As measured, Co (hcp, K1, uniaxial, 293 K) is found to have a magnetic anisotropy constant of 0.43 MJ/m³.

Y2Co14B (293 K) was studied experimentally, and its magnetic anisotropy constant equals -1.4 MJ/m³.